Laboratory data

composition & method & hyperfine field [kOe] \\
\hline
Zn0.5Ni0.5Fe2O4 (Fd-3m, ceramic, spinel, octahedral B site, for Fe, 79 K) & experiment & 506 \\
Fe2.25Mn0.75Si (B site, for Mn) & experiment & 230 \\
Ni2MnSb (Ni site, for Ni, 4.2 K) & experiment & 47 \\
K3Fe(CN)6 (below the Néel temperature of 0.13 K, for Fe) & experiment & 193 \\
Fe (at dilute Cu solute in Fe host, for Cu, 273 K) & experiment & 212.7 \\
Ca0.9Gd2.1Sn0.9Fe4.1O12 (garnet, octahedral a site, for Sn, 77 K) & experiment & 137 \\
Yb2O2Se (for Yb, 1.3 K) & experiment & 1597 \\
Co (fcc, for Co, 0 K) & experiment & 215 \\
Fe3C (Pnma, cementite, D0_11, site I, for Fe, 298 K) & experiment & 208 \\
Ni0.4Fe2.6O4 (Fd-3m, polycrystal, spinel, A (tetrahedral) site, for Fe, 298 K) & experiment & 492 \\
CaTi0.50Fe0.50O2.75 (tetrahedral site, for Fe, 4.2 K) & experiment & 420 \\
FeCl3 (extrapolated to 0 K, for Fe, 0 K) & experiment & 487 \\
GdCr4Al8 (for Gd, 4.1 K) & experiment & 172 \\
Fe (dilute implanted impurity, substitutional site (133Xe source), for Cs) & experiment & 276 \\
Fe2O3 (hematite (α), for Fe, 298 K) & experiment & 515 \\
MnSb (for Sb, 273 K) & experiment & 352.5 \\
FeOOH (lepidocrocite, for Fe, 4.2 K) & experiment & 460 \\
Fe5C2 (powder, χ-carbide, site II, phase in used catalyst, for Fe, 77 K) & experiment & 240 \\
Fe3(PO4)2(OH)3(H2O)5 (ferristrunzite, Fe3+ at Fe(1) or Fe(2) site, component S1, most probable field, for Fe, 21 K) & experiment & 403 \\
Fe4N (face-centre Fe_B site, for Fe, 298 K) & experiment & 215 \\
Sm2Fe17N2.61 (powder, 18f site, for Fe, 85 K) & experiment & 355 \\
Rh2MnSn (Fm-3m, L2_1 Heusler, Sn site, for Sn, 295 K) & experiment & 18 \\
Fe (powder, α, minor phase in used catalyst, for Fe, 77 K) & experiment & 342 \\
Rh2MnGe (Fm-3m, L2_1 Heusler, dilute Ru impurity at Rh site, for Ru, 355 K) & experiment & 49 \\
Ni (dilute Co impurity in ferromagnetic Ni; field is negative, for Co) & experiment & 118 \\
Bi3Fe5O12 (film, octahedral 16a site, for Fe) & experiment & 491 \\
FeOOH (Pnma, goethite, for Fe, 300 K) & experiment & 379 \\
TbFeO3 (distorted perovskite, extrapolated to 0 K, for Fe, 0 K) & experiment & 550 \\
CoO (at Fe3+ probe ions, for Fe, 78 K) & experiment & 557 \\
Eu2TiO4 (extrapolated to 0 K, for Eu) & experiment & 305 \\
Rh2MnPb (Fm-3m, L2_1 Heusler, 111Cd probe at Pb site, 2 at% Pb replaced by In, for Cd, 293 K) & experiment & 53.1 \\
La0.8Sr0.2Mn0.5Fe0.5O3 (powder, Fe3+ sextet, 5% abundance, for Fe, 77 K) & experiment & 403 \\